Experimental results

As measured, AgBr is found to have a heat of fusion of 8.5 kJ/mol.

As measured, CsIO3 is found to have a heat of fusion of 13 kJ/mol.

As measured, Ni is found to have a heat of fusion of 17.48 kJ/mol.

Sn was studied experimentally, and its heat of fusion equals 7.15 kJ/mol.